The valence and conduction bands of La₂PbSe₄ are separated by approximately 1.26 eV.

PbO (tetragonal) possesses a band gap of approximately 1.9 eV.